Reported measurements

By experiment, one obtains for Ni3Se2 (R32, rhombohedral) a density of 7.2 g/cm³.
By experiment, one obtains for CaNa(PO3)3 (crystalline fiber, absolute density) a density of 2.9 g/cm³.
By experiment, one obtains for Ca10(PO4)6(OH)2 (hydroxyapatite, theoretical (X-ray) density) a density of 3.2 g/cm³.
By experiment, one obtains for Ca5H2(AsO4)4(H2O)9 (guerinite) a density of 2.7 g/cm³.
By experiment, one obtains for NaI (Tl-doped) a density of 3.7 g/cm³.
By experiment, one obtains for Ir (specific gravity relative to water at 4 C) a density of 22 g/cm³.
By experiment, one obtains for Cs (bcc, 293 K) a density of 1.9 g/cm³.
By experiment, one obtains for SnI2 (288 to 298 K) a density of 5.2 g/cm³.
Measurements on W (given as specific gravity, 298 K) yield a density of 19 g/cm³.
Measurements on Ne (solid) yield a density of 1.4 g/cm³.
Measurements on Al2Te3 (hexagonal, 298 K) yield a density of 4.5 g/cm³.
By experiment, one obtains for SnTe (cubic, 250 K) a density of 6.5 g/cm³.
Measurements on KNdO2 (R-3m, powder, α-NaFeO2 type, directly measured, not X-ray density) yield a density of 5.2 g/cm³.
By experiment, one obtains for Ir2S3 a density of 10 g/cm³.
Measurements on NH4Fe(SO4)2(H2O)12 (cubic, 298 K) yield a density of 1.7 g/cm³.
Measurements on CaGeO3 (wollastonite type) yield a density of 3.8 g/cm³.
By experiment, one obtains for Li21Si5 a density of 1.2 g/cm³.
By experiment, one obtains for Nb2Be19 a density of 3.1 g/cm³.
By experiment, one obtains for (NH4)ZnGa(PO4)2 (calculated from X-ray cell) a density of 2.8 g/cm³.
By experiment, one obtains for Ca3Al2O6 (cubic, 298 K) a density of 3 g/cm³.
Measurements on Cu (electrolytic copper, 99.9% purity) yield a density of 8.9 g/cm³.
Measurements on TlSCN (Pbcm) yield a density of 5 g/cm³.
Measurements on HgS (cinnabar, specific gravity of mineral) yield a density of 8.1 g/cm³.
Measurements on AlO(OH) (diaspore (α)) yield a density of 3.4 g/cm³.